Experimental results

When SiO2 (chalcedony, 298.15 K) is measured, the standard entropy is 41 J/(mol K).
When KMg3AlSi3O10(OH)2 (phlogopite, Al/Si ordered, 298.15 K) is measured, the standard entropy is 316 J/(mol K).
Researchers measured Mg2SiO4 (orthorhombic, 298 K) and found that its standard entropy is 95 J/(mol K).
When Ag7TlSe4 (298 K) is measured, the standard entropy is 677 J/(mol K).